Laboratory data

[measured] Al2O3 (R-3c, corundum, normal-incidence specular reflectance, 300 K): band gap = 9.1 eV
[measured] SnSe: band gap = 0.96 eV
[measured] Fe2O3 (hematite): band gap = 2.1 eV
[measured] Ga2Se3 (α (vacancy-disordered), indirect, optical absorption and photoacoustic, 298 K): band gap = 2.1 eV
[measured] Lu2O3 (film, ALD film on Ge, internal photoemission): band gap = 5.8 eV
[measured] Na3AgSnSe4 (monoclinic): band gap = 1.98 eV
[measured] HfSe2 (indirect): band gap = 1.13 eV
[measured] GaSe: band gap = 2.02 eV
[measured] Ag0.5Bi0.5MoO4 (scheelite type): band gap = 3.0 eV
[measured] CsCdInTe3 (monoclinic): band gap = 1.78 eV
[measured] NaInO2 (layered structure): band gap = 3.9 eV
[measured] SnS (optical absorption, 300 K): band gap = 1.08 eV
[measured] (TaSe4)2I (full Peierls gap, below 263 K transition, resistivity vs temperature): band gap = 0.26 eV
[measured] AlSb (at 0 or 4 K, 4 K): band gap = 1.6 eV
[measured] GaAs (F-43m, zinc blende, direct, 300 K): band gap = 1.44 eV
[measured] AgInS2 (I-42d, chalcopyrite, direct, 300 K): band gap = 1.88 eV
[measured] VO2 (P21/c, monoclinic M1, approximate, insulating phase below 68 C): band gap = 0.7 eV
[measured] CuBr (F-43m, zinc blende, direct, 0 K): band gap = 3.07 eV
[measured] TlGaSe2: band gap = 1.93 eV
[measured] Ru2Si3 (polycrystal, high-temperature modification, thermal gap, from intrinsic resistivity, resistivity vs temperature, 1400 to 1700 K): band gap = 0.44 eV
[measured] Cu1.87Ba6Zn1.06Sn4S16 (cubic): band gap = 2.5 eV
[measured] GaN (P63mc, film, wurtzite, lowest gap (Γ7c–Γ9v), from A exciton energy plus binding energy, photoluminescence, 2 K): band gap = 3.5 eV
[measured] KInSi1.32Sn0.68Se6 (monoclinic): band gap = 1.85 eV
[measured] BP (F-43m, zinc blende, indirect, photo-emf at Au contact, 298 K): band gap = 2.02 eV
[measured] TlBr: band gap = 2.48 eV
[measured] InAs (300 K): band gap = 0.38 eV
[measured] Cd0.95Mg0.05Te (direct, 298 K): band gap = 1.61 eV
[measured] Cu2O (direct, dipole-forbidden, low temperature, exciton series limit, optical absorption): band gap = 2.17 eV
[measured] AgGaS2 (I-42d, chalcopyrite, direct, 300 K): band gap = 2.69 eV
[measured] GaAs (heavily p-type, approximate): band gap = 1.4 eV
[measured] SiC (P63mc, 6H, excitonic gap, exciton binding energy not added, 2 K): band gap = 3.02 eV
[measured] CuGaSe2 (I-42d, chalcopyrite): band gap = 1.66 eV